Experimental results

As measured, Zn (polycrystal, textured rolled sheet, 2.27 mm thick, along transverse direction) is found to have a Young's modulus of 99.047 GPa.
As measured, Al2O3 (ceramic, grain size 5 um, 98% dense) is found to have a Young's modulus of 416 GPa.